Experiments find that Sr (fcc, atomisation enthalpy at 298 K, 298 K) has a cohesive energy of 163.6 kJ/mol.

Experiment gives Ge (sublimation enthalpy at 298 K, 298 K) a cohesive energy of 372 kJ/mol.

Experiments find that Re (sublimation enthalpy to monatomic gas at 298 K, 298 K) has a cohesive energy of 769.9 kJ/mol.

Experiment gives Ca (standard enthalpy of vaporization to monatomic gas at 298 K, 298 K) a cohesive energy of 178 kJ/mol.

Experiments find that MgO (0 K) has a cohesive energy of 991 kJ/mol.

Experiment gives K (sublimation enthalpy to monatomic gas at 298 K, 298 K) a cohesive energy of 89.2 kJ/mol.

Experiments find that Ni (Fm-3m, fcc) has a cohesive energy of 428.31 kJ/mol.

Experiments find that Ta (standard enthalpy of vaporization to monatomic gas at 298 K, 298 K) has a cohesive energy of 782 kJ/mol.

Experiments find that Ca (sublimation enthalpy) has a cohesive energy of 176 kJ/mol.

Experiment gives MnO (atomisation enthalpy at 298 K, 298.15 K) a cohesive energy of 915.1 kJ/mol.

Experiment gives Er (hcp, atomization enthalpy at 298.15 K, not 0 K, 298.15 K) a cohesive energy of 317 kJ/mol.

Experiments find that ZnSO4 (enthalpy of atomisation at 298.15 K, 298.15 K) has a cohesive energy of 2389 kJ/mol.

Experiment gives TiO2 (standard enthalpy of atomisation at 298 K, 298 K) a cohesive energy of 1913 kJ/mol.

Experiments find that LiH (standard enthalpy of atomisation at 298 K, 298 K) has a cohesive energy of 467.56 kJ/mol.

Experiments find that Ba (standard enthalpy of atomisation at 298.15 K, 298 K) has a cohesive energy of 179 kJ/mol.

Experiments find that Sn (white tin, tetragonal, standard enthalpy of atomisation) has a cohesive energy of 301.2 kJ/mol.